{"formula": "Ag3SbS3 (at 671 nm, pyrargyrite, Li light, in the basal plane)", "source": "experimental", "refractive index": 3.084}
{"formula": "Ag2As39S59 (amorphous, at 1060 nm)", "source": "experimental", "refractive index": 2.43}
{"formula": "MgAl2O4 (Fd-3m, at 589 nm, spinel, mineral)", "source": "experimental", "refractive index": 1.72}
{"formula": "LiNdP4O12 (monoclinic, along b)", "source": "experimental", "refractive index": 1.607}
{"formula": "Ge (film, typical average for coatings)", "source": "experimental", "refractive index": 4.05}
{"formula": "(NH4)2Mg(SO4)2(H2O)6 (at 589 nm, boussingaulite, greatest principal value)", "source": "experimental", "refractive index": 1.479}
{"formula": "SrSiO3 (at 656.3 nm, hexagonal Sr3Si3O9, in the basal plane)", "source": "experimental", "refractive index": 1.596}
{"formula": "SrF2 (at 10000 nm)", "source": "experimental", "refractive index": 1.35}
{"formula": "Cu3(MoO4)2(OH)2 (at 589 nm, middle principal value)", "source": "experimental", "refractive index": 2.002}
{"formula": "(PbMg0.3333Nb0.6667O3)0.67(PbTiO3)0.33 (at 633 nm, poled along <111>, in the basal plane, 298 K)", "source": "experimental", "refractive index": 2.598}
{"formula": "Na0.558Ca0.442Al1.442Si2.558O8 (at 589 nm, plagioclase (andesine), low temperature modification, least principal value)", "source": "experimental", "refractive index": 1.5516}
{"formula": "Zn2(AsO4)OH (at 589 nm, adamite, natural, reddish, Mapimi, may contain Co, least principal value)", "source": "experimental", "refractive index": 1.712}